Laboratory data

Task: give the experimental result for SiO2 (quartz, typical value, 298 K).
Answer: thermal conductivity 8.4 W/(m K)